formula	standard entropy (measured) [cal/(mol K)]
VOCl (298 K)	18
NH4H2AsO4 (298 K)	41.12
CaSO4 (Cmcm, anhydrite, 298 K)	25.5
NdS (298 K)	17.61
CaAl2O4 (298 K)	27.25
Eu (bcc, 298 K)	19.31
Ta2O5 (298 K)	34.2
MnCO3 (R-3c, rhodochrosite, 298.15 K)	23.9
PbSiO3 (298 K)	26.2
CrSi (298 K)	10.46
CdCl2 (R-3m, CdCl2 type, 298 K)	27.6
MnCl2(H2O)2 (C2/m, 298 K)	52.3
KMg3AlSi3O10F2 (fluorphlogopite, 298 K)	75.9
TiO2 (P42/mnm, rutile, 298 K)	12
U3O8 (298 K)	67.5
KCl (sylvite, 298.15 K)	19.7